Experimental results

[lab-measured] U (298 K): heat capacity = 27.7 J/(mol K)
[lab-measured] MgO (300 K): heat capacity = 38.6 J/(mol K)
[lab-measured] CeO2 (298 K): heat capacity = 61.5 J/(mol K)
[lab-measured] AgNO3 (298 K): heat capacity = 85 J/(mol K)
[lab-measured] Cd (mean over 0-100 C, 273 to 373 K): heat capacity = 26.3 J/(mol K)
[lab-measured] LiAlO2 (295.98 K): heat capacity = 67.44 J/(mol K)
[lab-measured] Y3Al5O12 (garnet, doped with about 1 at.% Nd, 300 K): heat capacity = 350 J/(mol K)
[lab-measured] CoI2 (298.15 K): heat capacity = 75.71 J/(mol K)
[lab-measured] Ni: heat capacity = 26.4 J/(mol K)
[lab-measured] Fe (mean over 0-100 C, 273 to 373 K): heat capacity = 25.7 J/(mol K)
[lab-measured] Pt (moderate temperatures, up to 400 F): heat capacity = 24 J/(mol K)
[lab-measured] HgO (red, 298 K): heat capacity = 45.7 J/(mol K)
[lab-measured] Al23O27N5 (Fd-3m, spinel, 300 K): heat capacity = 929 J/(mol K)
[lab-measured] Mn (α, 298 K): heat capacity = 26.34 J/(mol K)
[lab-measured] TlBr (298 K): heat capacity = 53.6 J/(mol K)
[lab-measured] Si: heat capacity = 20.09 J/(mol K)